Experimental results

Mo3B2 (tetragonal) by measurement -> melting point 2240 °C
Gd2SiO5 (Ce-doped) by measurement -> melting point 1990 °C
AlB12 (tetragonal, incongruent (peritectic)) by measurement -> melting point 2070 °C
Si (Fd-3m, diamond cubic) by measurement -> melting point 1400 °C
Ta by measurement -> melting point 3000 °C
ZnS (wurtzite) by measurement -> melting point 1700 °C
TeF6 (under pressure, sublimes at 1 atm) by measurement -> melting point -37.8 °C
Mg3Bi2 by measurement -> melting point 800 °C
K3AlF6 by measurement -> melting point 1035 °C
TiC (film, fcc, approximate) by measurement -> melting point 3100 °C
TiN (cubic (A1)) by measurement -> melting point 2950 °C
Lu2SiO5 (C2/c) by measurement -> melting point 2150 °C
BaHg4 (congruent) by measurement -> melting point 517 °C
BeO (whisker) by measurement -> melting point 2549 °C
BCl3 by measurement -> melting point -107 °C
K3PrCl6 by measurement -> melting point 675 °C